| formula | linear thermal expansion coefficient [10⁻⁶/K], experimental |
|---|---|
| Cd (distilled, 313 K) | 30.69 |
| Pr0.2Ce0.75Gd0.05O2 (Fm-3m, fluorite, oxygen-deficient (O2-delta)) | 13 |
| U (α, 293 K) | 14.1 |
| Ag (linear term at 0 C of quadratic fit to measured length, 273 K) | 18.27 |
| SiO2 (low quartz, in the basal plane, 273 to 393 K) | 14.2 |
| Si3N4 (whisker) | 2.5 |
| Si3N4 (α, 293 to 1273 K) | 2.8 |
| La2Ni0.5Cu0.5O4 (ceramic, apparent average in air, oxygen-nonstoichiometric, 300 to 900 K) | 13.4 |
| (ZrO2)0.89(Sc2O3)0.11 | 10 |
| Ag0.9055In0.0945 (provisional evaluated values, well-annealed alloy, 293 K) | 19.5 |
| La0.85Sr0.15Ga0.9Mg0.1O3 (Pm-3m, cubic, 773 to 1273 K) | 13.668 |
| Ta (polycrystal, recrystallized) | 6.6 |
| ThO2 (273 to 600 K) | 8.53 |
| YAlO3 (perovskite, along c) | 8.3 |
| Ta5Si3 (along c, 293 to 1273 K) | 8 |
| MgF2 (in the basal plane, 300 K) | 9.4 |